Reported measurements

compound	thermal conductivity (lab-measured) [W/(m K)]
Bi (400 K)	7.04
TiO2 (311 K)	9.62
SiO2 (amorphous, quartz glass, 273 K)	1.389
Al2O3 (ceramic, α, commercial sintered ceramic, 99.7% purity, 295 K)	26
TiO2 (ceramic, 373 K)	6.5
TiO2 (rutile, in the basal plane, 20 K)	690
ZnSe (cubic, 500 K)	8
Pd (room temperature or 0-100 C mean)	70.3
NbN (cubic)	4.3
Al2O3	28.89
Bi4(SiO4)3 (ceramic, tape sintered at 900 C)	2.82
(Ti0.2Zr0.2Ce0.2Hf0.2Sn0.2)O2 (Fm-3m, ceramic, fluorite, sintered, equimolar cations)	1.3